Measured properties

According to lab measurements, Cu (commercial purity, 293 K) has a resistivity of 1.8 μΩ cm. According to lab measurements, W (293 K) has a resistivity of 5.45 μΩ cm. According to lab measurements, Rh (87 K) has a resistivity of 0.7 μΩ cm. According to lab measurements, NbGe2 (hexagonal) has a resistivity of 67 μΩ cm. In the laboratory, Zn (ideal, residual resistivity subtracted, 273 K) shows a resistivity of 5.45 μΩ cm. In the laboratory, Tl (hexagonal, in the basal plane, 298 K) shows a resistivity of 13.8 μΩ cm. In the laboratory, Ag (293 K) shows a resistivity of 1.622 μΩ cm. In the laboratory, Al (400 K) shows a resistivity of 3.87 μΩ cm. According to lab measurements, Au (technically pure, 293 K) has a resistivity of 2.3 μΩ cm. According to lab measurements, Be (P63/mmc, α, hcp, along c, 298 K) has a resistivity of 3.54 μΩ cm. In the laboratory, Ce (polycrystal, 973 K) shows a resistivity of 110 μΩ cm. According to lab measurements, Hg (rhombohedral, along c, 100 K) has a resistivity of 6.48 μΩ cm. According to lab measurements, La (heading says room temperature, text says near 0 C) has a resistivity of 57.6 μΩ cm. According to lab measurements, Hg (solid, in the basal plane, 197 K) has a resistivity of 19.3 μΩ cm. In the laboratory, Cu (annealed ETP copper C11000) shows a resistivity of 1.7 μΩ cm. In the laboratory, Ca12Al14O32 (conductivity; C12A7 electride, metallic, electron concentration above 1e21 cm-3) shows a resistivity of 666.7 μΩ cm. In the laboratory, Ta (1800 K) shows a resistivity of 72.5 μΩ cm. In the laboratory, Pt0.9078Ru0.0922 shows a resistivity of 31.5 μΩ cm. According to lab measurements, Cu0.256Au0.744 (10 wt% Cu, 300 K) has a resistivity of 10.91 μΩ cm. According to lab measurements, CeB6 (CaB6 type) has a resistivity of 29.4 μΩ cm. According to lab measurements, Cu (ideally pure, 295 K) has a resistivity of 1.7 μΩ cm. According to lab measurements, Zr (Im-3m, β (bcc), 1427 K) has a resistivity of 124.7 μΩ cm. According to lab measurements, TaSi2 (film, lowest reported thin-film value, 295 K) has a resistivity of 40 μΩ cm. In the laboratory, PrNi5 (hexagonal, 273 K) shows a resistivity of 80 μΩ cm. In the laboratory, Ni (wire for detector filaments, 293 K) shows a resistivity of 6.9 μΩ cm. According to lab measurements, Al0.99Zn0.01 (polycrystal, quenched solid solution, 77 K) has a resistivity of 0.434 μΩ cm. According to lab measurements, Sc (295 K) has a resistivity of 47.6 μΩ cm. According to lab measurements, Cd (heading says room temperature, text says near 0 C, in the basal plane) has a resistivity of 6.9 μΩ cm. In the laboratory, C (P63/mmc, graphite, approximate value, along c, 298 K) shows a resistivity of 6000 μΩ cm. According to lab measurements, TaSi2 has a resistivity of 36.7 μΩ cm. In the laboratory, Cs (ideal, residual resistivity subtracted, 250 K) shows a resistivity of 16.06 μΩ cm. According to lab measurements, Al (99% Al, 113 K) has a resistivity of 0.81 μΩ cm.